Measured properties

SmS (Fm-3m, NaCl type, to isostructural collapsed mixed-valence NaCl-type phase, increasing pressure) | measured | transition pressure 0.65 GPa
AlP (F-43m, zincblende, to high-pressure phase (later identified as NiAs type), methanol:ethanol medium) | measured | transition pressure 17 GPa
C (graphite, to diamond, onset under shock loading normal to basal plane) | measured | transition pressure 20 GPa
Tb (hR8 (Pr type), to mC4 (Ce type), 298 K) | measured | transition pressure 51 GPa